Values from experiment

Experiments find that CdCl2 has a density of 4.1 g/cm³.
Experiment gives HBO2 (α (cubic)) a density of 2.486 g/cm³.
Experiment gives Pd (printed as specific gravity) a density of 11.97 g/cm³.
Experiment gives Na3AlF6 (cryolite, specific gravity, rounded) a density of 3 g/cm³.
Experiments find that NaCaAlF6(H2O) (P21/c, thomsenolite, X-ray density from measured cell) has a density of 2.99 g/cm³.
Experiment gives Gd2S3 (α) a density of 6.187 g/cm³.
Experiments find that Ho (given as specific gravity) has a density of 8.781 g/cm³.
Experiments find that RbI (Fm-3m, rock salt, 300 K) has a density of 3.549 g/cm³.